composition & method & bond length [Å] \\
\hline
C (Fd-3m, diamond, for C-C) & experiment & 1.543 \\
MnFe2O4 (Fd-3m, spinel, octahedral B site, mixed cation occupancy, for (Mn,Fe)-O) & experiment & 2.037 \\
Co (Fm-3m, fcc, for Co-Co) & experiment & 2.507 \\
RuSb2 (Pnnm, marcasite/loellingite type, two of the six cation-anion bonds, for Ru-Sb, 298 K) & experiment & 2.628 \\
Ag2CrO4 (one of three distinct distances, for Cr-O) & experiment & 1.69 \\
YbB2 (P6/mmm, AlB2 type, shortest metal-boron distance, from lattice constants, for Yb-B) & experiment & 2.646 \\
Mn (P4132, β-Mn, for Mn-Mn) & experiment & 2.37 \\
PrBa2Cu3O7 (Pr to O in adjacent CuO2 layer, oxygenated, approximate, for Pr-O) & experiment & 2.44 \\
FeB (Pnma, FeB type, for B-B) & experiment & 1.8 \\
ErBa2Cu3O6.99 (Pmmm, orthorhombic, Cu(2)-O(3), in CuO2 sheet along a, for Cu-O) & experiment & 1.924 \\
Eu5Pb3 (I4/mcm, W5Si3 type, shortest, Eu(1)-Pb(2), for Eu-Pb) & experiment & 3.36 \\
Fe(NO3)3(H2O)9 (P21/c, mean, for Fe-O) & experiment & 1.986 \\
CeLi2P2 (P-3m1, anti-Ce2O2S (La2O3) type, for Ce-P) & experiment & 3.05 \\
AuSb2 (for Au-Sb) & experiment & 2.76 \\
Pd9Ag2Bi2S4 (I4/mmm, thalhammerite, synthetic, average tetragonal substructure, for Pd-Bi, 293 K) & experiment & 2.808 \\
Mg0.3Fe0.7SiO3 (clinohypersthene (clinopyroxene), mean of 4 bonds, SiB site, for Si-O) & experiment & 1.64 \\
Al2O3 (R-3c, α, corundum, for Al-O) & experiment & 1.85 \\
SiO2 (fourfold-coordinated Si, for Si-O) & experiment & 1.58 \\
Mg2SiO4 (Pnma, forsterite, mean of M1 octahedron, for Mg-O) & experiment & 2.101 \\
MnP4 (P-1, 6L triclinic, average of the six M-P bonds, for Mn-P) & experiment & 2.275 \\
ScAlO3 (Pnma, GdFeO3-type perovskite, mean over the BO6 octahedron, for Al-O) & experiment & 1.901 \\
Ti (hcp, average over split first shell, for Ti-Ti) & experiment & 2.923 \\
AuAgTe4 (sylvanite, within Te2 groups; Au/Ag ratio variable, for Te-Te) & experiment & 2.87 \\
LaOCl (Cl in the adjacent layer, for La-Cl) & experiment & 3.14 \\